CuGaS2 (E_g = 2.43 eV) is a semiconductor.

Cu3TbS3 (E_g = 1.62 eV) is a semiconductor.